{"formula": "SmScO3 (perovskite)", "source": "experimental", "static permittivity": 18}
{"formula": "GaPO4 (alpha-quartz type, clamped, in the basal plane, 298 K)", "source": "experimental", "static permittivity": 5.8}
{"formula": "Ba2NaNb5O15 (constant stress, along b)", "source": "experimental", "static permittivity": 247}
{"formula": "CaCO3 (calcite, static (infinite wavelength), along c)", "source": "experimental", "static permittivity": 7.6}
{"formula": "Ba0.7Sr0.3TiO3 (film, at 1 MHz, zero bias, W-doped)", "source": "experimental", "static permittivity": 1000}
{"formula": "LiTaO3 (unclamped (constant stress), along c, 298 K)", "source": "experimental", "static permittivity": 44}
{"formula": "PbNb2O6 (ceramic, orthorhombic, poled, 91.8% dense)", "source": "experimental", "static permittivity": 307}
{"formula": "CaSO4(H2O)2 (component eps22, 298 K)", "source": "experimental", "static permittivity": 5.2}
{"formula": "LiNbO3 (unclamped, congruent, 1.5 mol% ZrO2, along a, 298 K)", "source": "experimental", "static permittivity": 83}
{"formula": "Ca(Y0.5Nb0.5)O3 (Pnma, ceramic, orthorhombic Pbnm, at microwave frequencies)", "source": "experimental", "static permittivity": 31}
{"formula": "GdAlO3", "source": "experimental", "static permittivity": 20}
{"formula": "AgI (F-43m, sphalerite)", "source": "experimental", "static permittivity": 10}